Measured properties

VC (sample of questionable purity and stoichiometry, 298 K) by measurement -> formation enthalpy -24 kcal/mol
UO3 (298 K) by measurement -> formation enthalpy -294 kcal/mol
Fe3Si (298 K) by measurement -> formation enthalpy -18 kcal/mol
CuTe (298 K) by measurement -> formation enthalpy -6 kcal/mol
LuCl3(H2O)6 (298 K) by measurement -> formation enthalpy -677 kcal/mol
CrF3 (298 K) by measurement -> formation enthalpy -277 kcal/mol
CoCl2 (R-3m, CdCl2 type, 298 K) by measurement -> formation enthalpy -75 kcal/mol
MnSiO3 (crystalline, 291 K) by measurement -> formation enthalpy -301 kcal/mol
Cr2O3 (eskolaite, 298 K) by measurement -> formation enthalpy -272 kcal/mol
Gd2(SO4)3(H2O)8 (298 K) by measurement -> formation enthalpy -1490 kcal/mol
HPtCl5(H2O)2 (298 K) by measurement -> formation enthalpy -242 kcal/mol
V6O13 (298 K) by measurement -> formation enthalpy -1060 kcal/mol
BN (hexagonal, 298 K) by measurement -> formation enthalpy -60 kcal/mol
Sb4O6 (senarmontite, cubic, 298 K) by measurement -> formation enthalpy -337 kcal/mol
MgBr2 (CdI2 type, 298 K) by measurement -> formation enthalpy -124 kcal/mol
SrO2 (298 K) by measurement -> formation enthalpy -156 kcal/mol
Sr3N2 (298 K) by measurement -> formation enthalpy -93 kcal/mol
NbO (298 K) by measurement -> formation enthalpy -98 kcal/mol
KF (Fm-3m, NaCl structure, 298 K) by measurement -> formation enthalpy -134 kcal/mol
KHCO3 (298 K) by measurement -> formation enthalpy -229 kcal/mol
SO3 (β, 298 K) by measurement -> formation enthalpy -106 kcal/mol
Ga2Cl4 by measurement -> formation enthalpy -168 kcal/mol
GaBr3 by measurement -> formation enthalpy -92 kcal/mol
CaCO3 (calcite, 298 K) by measurement -> formation enthalpy -288 kcal/mol